Laboratory data

AlTa3 (P42/mnm, sigma) by measurement -> unit cell a = 9.97 Å, c = 5.19 Å
LiFePO4 (olivine, Pnma setting) by measurement -> unit cell a = 10.32 Å, b = 6.01 Å, c = 4.69 Å